Cu0.8Tl4.2Te3 (298 K) by measurement -> standard entropy 438 J/(mol K)
ICl3 by measurement -> standard entropy 167 J/(mol K)
CaSO4(H2O)0.5 (β, fine crystals, 298 K) by measurement -> standard entropy 134 J/(mol K)
FeCl2(H2O)4 (monoclinic) by measurement -> standard entropy 246 J/(mol K)